formula	refractive index (measured)
SiO2 (amorphous, at 336800 nm, fused silica, at 0.89 THz)	1.935
Al2SiO5 (Pnma, at 589 nm, sillimanite, least principal value)	1.658
NaClO3 (at 694.3 nm, cubic)	1.512
Se (at 656 nm, isotropic form)	2.73
PbF2 (film, mid-infrared coating material)	1.63
H2O (at 1700 nm, ice)	1.29
Al (at 103.3 nm)	0.0328
Tl0.8K0.2Fe3(SO4)2(OH)6 (at 589 nm, dorallcharite, in the basal plane)	1.822
RbH2AsO4 (at 750 nm, in the basal plane)	1.5538
K2Al12O19 (at 589 nm, along c)	1.66
TiO2 (powder)	2.5
PbCl2 (at 589 nm, cotunnite, least principal value)	2.2
SiO2 (amorphous, film, at 500 nm)	1.46
KSm(SO4)2(H2O) (P21/c, at 488 nm, middle principal value, 298 K)	1.582
Rh (at 1550 nm)	3.63
NH4V(SO4)2(H2O)12 (at 589 nm, alum)	1.475
HgS (at 10000 nm, rhombohedral, along c, 298 K)	2.8522
K2H2P2O6(H2O)3 (at 589 nm, orthorhombic, greatest principal value)	1.487
MgAl2O4 (at 589 nm, spinel, mean index)	1.73
NaKPt(CN)4(H2O)3 (at 589 nm, greatest principal value)	1.9
Mg5Fe2Si8O22F2 (at 589 nm, least principal value)	1.604
P2O5 (at 589 nm, hexagonal, in the basal plane)	1.469
Si	3.42
CsGa(SO4)2(H2O)12 (at 656 nm, alum, relative to air, 290 to 295 K)	1.4624